Values from experiment

As measured, NaBr (cubic, from single-crystal elastic constants, 293 K) is found to have a bulk modulus of 19.4 GPa.

Y was studied experimentally, and its bulk modulus equals 44.9 GPa.

As measured, BeO is found to have a bulk modulus of 214 GPa.

As measured, FeCO3 is found to have a bulk modulus of 117 GPa.

As measured, InAs (F-43m, zincblende, low-temperature limit) is found to have a bulk modulus of 63.6 GPa.

Co74Fe6B20 (amorphous) was studied experimentally, and its bulk modulus equals 162.8 GPa.

As measured, CoSi2 (film, 660 A film on Si(100), from fitted C11 and C12, 298 K) is found to have a bulk modulus of 158 GPa.

CdTe (cubic, 298 K) was studied experimentally, and its bulk modulus equals 42.4 GPa.

AlH3 (298 K) was studied experimentally, and its bulk modulus equals 47.9 GPa.

Fe (soft iron, 293 K) was studied experimentally, and its bulk modulus equals 169.8 GPa.

As measured, AgBr (from single-crystal elastic constants, 298 K) is found to have a bulk modulus of 40.6 GPa.

As measured, Co (P63/mmc, hcp) is found to have a bulk modulus of 180 GPa.